Experimental results

Task: give the experimental result for Al2TiO5 (average of very anisotropic, microcracking material).
Answer: linear thermal expansion coefficient 2.2 10⁻⁶/K

Task: give the experimental result for SiC (ceramic, pressureless sintered, 3.00-3.10 g/cm3).
Answer: linear thermal expansion coefficient 4.96 10⁻⁶/K

Q: What linear thermal expansion coefficient has been measured for Pb (99+% purity, 293 K)?
A: 28.8 10⁻⁶/K.

Q: What linear thermal expansion coefficient has been measured for MgO (ceramic, porosity 0-5%, 293 to 1255 K)?
A: 13.5 10⁻⁶/K.

Task: give the experimental result for NaBr (Fm-3m, NaCl structure, 300 K).
Answer: linear thermal expansion coefficient 41.9 10⁻⁶/K

Q: What linear thermal expansion coefficient has been measured for Te (helical chain, in the basal plane, 300 K)?
A: 30 10⁻⁶/K.

Q: What linear thermal expansion coefficient has been measured for AgAuBr2(CN)2 (along the cyano-bridged chains, along chain direction)?
A: -14.3 10⁻⁶/K.

Task: give the experimental result for SiC (ceramic, hot pressed).
Answer: linear thermal expansion coefficient 4.32 10⁻⁶/K

Task: give the experimental result for C (graphite, pyrolytic graphite, oriented crystallites, in the basal plane).
Answer: linear thermal expansion coefficient 0.66 10⁻⁶/K

Task: give the experimental result for Sc (P63/mmc, α, hcp, along a, 298 K).
Answer: linear thermal expansion coefficient 7.55 10⁻⁶/K

Q: What linear thermal expansion coefficient has been measured for LiNbO3 (R3c, congruent composition, along a, 298 K)?
A: 15.2 10⁻⁶/K.

Q: What linear thermal expansion coefficient has been measured for Pd (293 K)?
A: 11.73 10⁻⁶/K.

Q: What linear thermal expansion coefficient has been measured for Zn (polycrystal, recommended, averaged from single-crystal data, 500 K)?
A: 32.8 10⁻⁶/K.

Task: give the experimental result for CsNaCaTh(Si8O20) (tetragonal, along c, 298 K).
Answer: linear thermal expansion coefficient 36.9 10⁻⁶/K

Q: What linear thermal expansion coefficient has been measured for KAlSi3O8 (adularia, along principal axis 2, 313 K)?
A: 19.06 10⁻⁶/K.

Task: give the experimental result for SiC (ceramic, seal grade, density 2879 kg/m3).
Answer: linear thermal expansion coefficient 3.38 10⁻⁶/K

Q: What linear thermal expansion coefficient has been measured for W (hammered (cold-worked) rod)?
A: 4.98 10⁻⁶/K.

Q: What linear thermal expansion coefficient has been measured for CuAlTe2 (I-42d, powder, chalcopyrite, along c, 298 K)?
A: 5.67 10⁻⁶/K.

Task: give the experimental result for Y2C3 (373 to 1173 K).
Answer: linear thermal expansion coefficient 10.3 10⁻⁶/K

Task: give the experimental result for HoB6.
Answer: linear thermal expansion coefficient 3 10⁻⁶/K

Task: give the experimental result for Fe (523 K).
Answer: linear thermal expansion coefficient 15 10⁻⁶/K

Task: give the experimental result for Na (85 to 290 K).
Answer: linear thermal expansion coefficient 62.2 10⁻⁶/K

Q: What linear thermal expansion coefficient has been measured for BeAl2O4 (chrysoberyl, alexandrite host, along b)?
A: 6.1 10⁻⁶/K.

Task: give the experimental result for Zn (hcp, in the basal plane, 293 K).
Answer: linear thermal expansion coefficient 15 10⁻⁶/K

Task: give the experimental result for Os (along c, 293 K).
Answer: linear thermal expansion coefficient 5.9 10⁻⁶/K

Q: What linear thermal expansion coefficient has been measured for AlN (film)?
A: 6.1 10⁻⁶/K.

Q: What linear thermal expansion coefficient has been measured for Zr (hcp)?
A: 5.58 10⁻⁶/K.

Task: give the experimental result for LaB4 (P4/mbm, UB4 type, mean from 298 K to 773-973 K, in the basal plane).
Answer: linear thermal expansion coefficient 7.17 10⁻⁶/K

Q: What linear thermal expansion coefficient has been measured for Zn (approximate, 293 K)?
A: 30 10⁻⁶/K.

Task: give the experimental result for Cu (room temperature or 0-100 C mean).
Answer: linear thermal expansion coefficient 16.8 10⁻⁶/K

Task: give the experimental result for Al6Si2O13 (ceramic, mullite, not stated whether mean up to T, 773 K).
Answer: linear thermal expansion coefficient 4 10⁻⁶/K

Q: What linear thermal expansion coefficient has been measured for Gd2S3?
A: 12.2 10⁻⁶/K.